In the laboratory, Si (A+ state of acceptor, binding of second hole (+/0), for B) shows a defect level above the valence band of 1.8 meV.
In the laboratory, SiC (F-43m, 3C, acceptor, cubic site, for B) shows a defect level above the valence band of 735 meV.
In the laboratory, InSb (acceptor, Cu0, for Cu, 4.2 to 300 K) shows a defect level above the valence band of 28 meV.
According to lab measurements, GaP (1.3e+17 carriers per cm³, acceptor, thermal, compensating donors 4.1e16 cm-3, for C) has a defect level above the valence band of 44.1 meV.
According to lab measurements, Si (acceptor, optical ionization energy, for B) has a defect level above the valence band of 44 meV.
According to lab measurements, GaAs (acceptor on As site, low concentration, for C) has a defect level above the valence band of 27 meV.
According to lab measurements, ZnO (deep acceptor, Zn site, large lattice relaxation, for Na) has a defect level above the valence band of 600 meV.
According to lab measurements, GaAs (film, acceptor, substitutional on Ga site, for Mn) has a defect level above the valence band of 113 meV.
In the laboratory, Ge (for Ga) shows a defect level above the valence band of 10.97 meV.
According to lab measurements, Ge (acceptor, for B) has a defect level above the valence band of 10.8 meV.
In the laboratory, Si (acceptor, substitutional, at liquid-helium temperature, for In) shows a defect level above the valence band of 155 meV.
In the laboratory, FeSi2 (Cmce, β, acceptor, Fe site, second of two levels, for Cr) shows a defect level above the valence band of 130 meV.
According to lab measurements, CdTe (acceptor, A center, Al on Cd site, for Cd vacancy-Al complex) has a defect level above the valence band of 145 meV.
According to lab measurements, InSb (acceptor, for Cd) has a defect level above the valence band of 9.86 meV.
In the laboratory, GaAs (boron on arsenic site, for B) shows a defect level above the valence band of 203 meV.
According to lab measurements, Si (Fd-3m, diamond, acceptor, typical activation energy, for B, 300 K) has a defect level above the valence band of 45 meV.
According to lab measurements, In0.07Ga0.93N (film, acceptor, thermal activation energy, for Mg) has a defect level above the valence band of 122 meV.
In the laboratory, InSb (F-43m, zincblende, acceptor, for Zn) shows a defect level above the valence band of 9.86 meV.
In the laboratory, GaAs (acceptor, hole trap HL3, seen in Fe-diffused material, for Fe) shows a defect level above the valence band of 590 meV.
According to lab measurements, Si (acceptor, ionisation energy, for B) has a defect level above the valence band of 44.5 meV.
According to lab measurements, GaP (acceptor, for Zn) has a defect level above the valence band of 69.7 meV.
In the laboratory, GaP (acceptor, Fe3+ (d5), for Fe) shows a defect level above the valence band of 700 meV.
In the laboratory, Si (double donor, V++ to V+ transition, isolated vacancy, thermal activation energy for hole emission, for vacancy) shows a defect level above the valence band of 130 meV.
According to lab measurements, GaN (film, acceptor, activation energy after 775 C anneal, approximate, for Mg) has a defect level above the valence band of 170 meV.
According to lab measurements, Si (for Ga) has a defect level above the valence band of 71 meV.
In the laboratory, Si (A+ state, second hole bound to neutral acceptor, approximate, for B) shows a defect level above the valence band of 2 meV.
According to lab measurements, SiC (P63mc, 4H, acceptor, cubic site, for Ga) has a defect level above the valence band of 267 meV.
According to lab measurements, GaAs (acceptor, 1S ground state, for Be) has a defect level above the valence band of 28 meV.
According to lab measurements, In0.53Ga0.47As (shallow acceptor, for Hg) has a defect level above the valence band of 68 meV.
In the laboratory, GaAs (acceptor, for Zn, 5 K) shows a defect level above the valence band of 30.7 meV.
In the laboratory, GaN (acceptor, for Mg) shows a defect level above the valence band of 240 meV.
According to lab measurements, SiC (P63mc, 6H, acceptor, h site (Si site), for Al) has a defect level above the valence band of 239 meV.